- MnBi (P63/mmc, NiAs type, low-temperature phase, 298 K): saturation magnetisation (experimental) 0.81 T
- Mn2Ga (I4/mmm, film, D0_22, along c, 298 K): saturation magnetisation (experimental) 0.591 T
- Y3Fe5O12 (Ia-3d, garnet, 298 K): saturation magnetisation (experimental) 0.1767 T
- Fe3O4 (spinel): saturation magnetisation (experimental) 0.65 T
- CuFe2O4 (Fd-3m, inverse spinel, saturation flux density, 290 K): saturation magnetisation (experimental) 0.2 T
- Fe3O4 (magnetite, 298 K): saturation magnetisation (experimental) 0.61 T
- MnFe2O4 (jacobsite): saturation magnetisation (experimental) 0.523 T
- Fe0.93Al0.07 (nominal 3.5% Al by weight): saturation magnetisation (experimental) 1.898 T
- Ba3Co1.92Fe24.08O41 (Z-type hexagonal ferrite, 293 K): saturation magnetisation (experimental) 0.352 T
- CoFe (wairauite): saturation magnetisation (experimental) 2.433 T
- Ni0.488Fe0.512 (50 wt% Ni, saturation induction, approximate, 298 K): saturation magnetisation (experimental) 1.6 T
- NiMn0.02Fe0.8Al1.2O4 (polycrystal, corrected to X-ray density, 298 K): saturation magnetisation (experimental) 0.0339 T
- CoPt (L1_0, 298 K): saturation magnetisation (experimental) 0.99 T
- YFeO3 (weak ferromagnet, canted sublattices, 300 K): saturation magnetisation (experimental) 0.011 T
- Fe (polycrystal, ingot iron, about 99.75% pure): saturation magnetisation (experimental) 2.15 T
- Co (hexagonal, 298 K): saturation magnetisation (experimental) 1.797 T
- Y1.7Eu0.18Gd0.65Yb0.47Fe4.05Ga0.95O12 (film, garnet, epitaxial film, 298 K): saturation magnetisation (experimental) 0.019 T
- Fe0.512Ni0.488 (50 mass% Ni, {100}<100> textured): saturation magnetisation (experimental) 1.55 T
- Fe (annealed, 298 K): saturation magnetisation (experimental) 2.15 T
- Fe1.34Ti0.66O3 (titanohematite, approximate maximum versus composition, spontaneous): saturation magnetisation (experimental) 0.188 T
- Fe73Al5Ga2P10B6Si4 (amorphous): saturation magnetisation (experimental) 1.09 T
- Fe0.66Co0.34 (35 wt% Co): saturation magnetisation (experimental) 2.43 T
- Fe2O3 (powder, γ (maghemite), approximate, acicular submicron particles): saturation magnetisation (experimental) 0.503 T
- EuO (saturation, low temperature): saturation magnetisation (experimental) 2.4 T
- Co96Zr4 (amorphous, film): saturation magnetisation (experimental) 1.6 T
- Fe (purified, 0.05% impurities): saturation magnetisation (experimental) 2.15 T
- Mn0.5Zn0.5Fe2O4 (Fd-3m, spinel, 298 K): saturation magnetisation (experimental) 0.388 T
- Co62Fe4Ni4Si10B20 (amorphous): saturation magnetisation (experimental) 0.54 T
- Ni47Co3Mn35.5In14.5 (polycrystal, annealed ribbon, 100 K): saturation magnetisation (experimental) 0.872 T
- Gd0.47Y2.53Fe3.95Ga1.05O12 (Ia-3d, film, garnet, LPE epitaxial film on {111} Gd3Ga5O12): saturation magnetisation (experimental) 0.015 T
- Pr2Fe14B (300 K): saturation magnetisation (experimental) 1.56 T
- Y3Fe5O12: saturation magnetisation (experimental) 0.25 T